Measurements on ZrSiO4 (at 589 nm, zircon, natural, Miask, in the basal plane) yield a refractive index of 1.9.
Measurements on AlN (at 589 nm, in the basal plane) yield a refractive index of 2.1.
Measurements on KAlSi3O8 (at 589 nm, sanidine, least principal value) yield a refractive index of 1.5.
By experiment, one obtains for CsCl (at 1000 nm, cubic) a refractive index of 1.6.
By experiment, one obtains for Cu (film, at 1690 nm, evaporated copper) a refractive index of 0.58.
Measurements on C (amorphous, at 532 nm, amorphous carbon) yield a refractive index of 2.3.
By experiment, one obtains for PbCrO4 (at 589 nm, crocoite, anisotropic crystal) a refractive index of 2.4.
Measurements on Al0.1Ga0.9N (P63mc, film, at 500 nm, wurtzite, in the basal plane) yield a refractive index of 2.4.